Reported measurements

Tl2Ba2CuO6 (oxygen content 6-delta, delta not stated; Tc varies with oxygen content) by measurement -> superconducting temperature 70 K